According to lab measurements, PbSe (1e+18 carriers per cm³, p-type, for Pb, 673 to 1073 K) has an activation energy of diffusion of 80 kJ/mol.
In the laboratory, KAl3Si3O10(OH)2 (muscovite, for Ar) shows an activation energy of diffusion of 180 kJ/mol.
According to lab measurements, Zn (for Zn, along c, 513 to 683 K) has an activation energy of diffusion of 91 kJ/mol.
In the laboratory, Pu (δ, for Pu) shows an activation energy of diffusion of 100 kJ/mol.
According to lab measurements, Au (polycrystal, for Sb, 1003 to 1278 K) has an activation energy of diffusion of 129.4 kJ/mol.
According to lab measurements, Pb (dilute, for Cu) has an activation energy of diffusion of 33.5 kJ/mol.
In the laboratory, Zr0.9774Nb0.0226 (for Nb, 1173 to 1433 K) shows an activation energy of diffusion of 162.4 kJ/mol.
In the laboratory, MgO (for Ni, 2173 to 2723 K) shows an activation energy of diffusion of 318 kJ/mol.
According to lab measurements, Fe (Im-3m, ferrite (bcc), for Fe) has an activation energy of diffusion of 256.7 kJ/mol.
According to lab measurements, Al2O3 (high temperature, for O) has an activation energy of diffusion of 636 kJ/mol.
According to lab measurements, Cu0.85Zn0.15 (polycrystal, chemical interdiffusion coefficient, for Zn, 1105 to 1223 K) has an activation energy of diffusion of 184 kJ/mol.
In the laboratory, Mo0.1Ti0.9 (β, chemical interdiffusion, for Mo, 1483 to 1873 K) shows an activation energy of diffusion of 209.3 kJ/mol.
In the laboratory, KAlSi3O8 (sanidine, 4He, natural mineral, sample 2, 45 um grains, for He) shows an activation energy of diffusion of 92 kJ/mol.
According to lab measurements, U (γ, for Co, 1050 to 1350 K) has an activation energy of diffusion of 52.8 kJ/mol.
In the laboratory, Mg (for Ag, in the basal plane, 752 to 913 K) shows an activation energy of diffusion of 148.2 kJ/mol.
According to lab measurements, Co0.6Mn0.4 (interdiffusion, for Co-Mn, 1133 to 1423 K) has an activation energy of diffusion of 241.2 kJ/mol.